Nb3Ge (amorphous, film, approximate, sputtered) | experimental | superconducting temperature 3.3 K
CeIrIn5 (strain-free microstructure, zero resistance, equals bulk value) | experimental | superconducting temperature 0.38 K
SmBa2Cu3O7 (ceramic, oxygen content 7-δ) | experimental | superconducting temperature 91.5 K
La0.6Rh4P12 (Im-3, filled skutterudite, synthesised under high pressure) | experimental | superconducting temperature 17 K
Ti0.1Zr0.4Nb0.5 (cold-worked and annealed at 700 C) | experimental | superconducting temperature 10.07 K
DyBa2Cu3O7 (nominal O7) | experimental | superconducting temperature 92 K
Ta3Ge (Pm-3n, film, A15, highest reported, composition may deviate from 3:1) | experimental | superconducting temperature 8 K
YMo6S8 (R-3, Chevrel phase, rhombohedral) | experimental | superconducting temperature 2.3 K
Tl2Ba2CaCu2O8 (2212, annealed in argon flow at 400 C, approximate) | experimental | superconducting temperature 112 K
YBa2Cu3O7 (film, 100 nm film on LaAlO3, pulsed laser deposited, 3 K wide transition, slightly reduced Tc) | experimental | superconducting temperature 84 K
C (Fd-3m, polycrystal, diamond, B-doped, 2.5e21 B per cm3, onset, HPHT bulk) | experimental | superconducting temperature 4.5 K
Ba24Si100 (clathrate) | experimental | superconducting temperature 1.55 K
ThRh4B4 (P42/nmc, CeCo4B4 type, primitive tetragonal) | experimental | superconducting temperature 4.34 K
FeZr2 (I4/mcm, C16) | experimental | superconducting temperature 0.17 K
SnNb5Se9 (powder, in 100 G field; non-superconducting samples also exist) | experimental | superconducting temperature 17.5 K
(Hg0.7Tl0.3)2Ba2YCu2O8 (I4/mmm, O8-delta) | experimental | superconducting temperature 12 K
Al | experimental | superconducting temperature 1.14 K
W0.1Re0.9 (amorphous, film) | experimental | superconducting temperature 7.7 K
Bi4Rh (hexagonal) | experimental | superconducting temperature 2.7 K
Tl2Ba2CaCu2O8 (polycrystal, Tl-2212) | experimental | superconducting temperature 117 K
PtNb | experimental | superconducting temperature 2.4 K
YBa2Cu3O7 (oxygen content not stated exactly) | experimental | superconducting temperature 91 K
Nb3Ge (Pm-3n, A15) | experimental | superconducting temperature 23.4 K
Tl2Ba2Ca2Cu3O10 (Tl-2223) | experimental | superconducting temperature 114 K
YBa2Cu3O7 (approximate value) | experimental | superconducting temperature 90 K
Tl2Ca2Ba2Cu3O10 (film, 1.5 um thin film, highest Tc, oxygen content not determined) | experimental | superconducting temperature 105 K
YBa2Cu3O6.5 (film, underdoped, 300 nm thick film on MgO) | experimental | superconducting temperature 50 K
Ru | experimental | superconducting temperature 0.493 K
SmFeAsO0.9F0.1 (approximate) | experimental | superconducting temperature 55 K
DyMo6S8 (Chevrel phase) | experimental | superconducting temperature 1.7 K
Tl2Ba2CuO6 (optimal Tc, nominal oxygen content) | experimental | superconducting temperature 92 K
HoBa2Cu3O7 (orthorhombic YBa2Cu3O7 type, resistive midpoint, oxygen content 7-y) | experimental | superconducting temperature 92.9 K